Experimental results

compound	band gap (lab-measured) [eV]
CdSe	1.84
SnO2 (tetragonal)	3.6
AlSb (extrapolated to 0 K from electrical measurements, conductivity and Hall effect)	1.65
Hg0.3Cd0.7Te	0.92
Si (Fd-3m, diamond cubic, approximate, 298 K)	1.1
CdTe (F-43m, zinc blende)	1.5
Ag2S (α, bulk, approximate value)	0.9
InP (approximate)	1.35